[lab-measured] Te (at low temperature): band gap = 0.33 eV
[lab-measured] Na2KSb (p-type): band gap = 1.0 eV
[lab-measured] Si (4 K): band gap = 1.14 eV
[lab-measured] C (Fd-3m, diamond, synthetic diamond): band gap = 5.45 eV
[lab-measured] AlAs (F-43m, zincblende, indirect, X minimum): band gap = 2.2 eV
[lab-measured] GaAs0.6P0.4 (direct): band gap = 1.92 eV
[lab-measured] InN (0 K): band gap = 0.69 eV
[lab-measured] GaSb (direct, Γ15v-Γ1c transition): band gap = 0.7 eV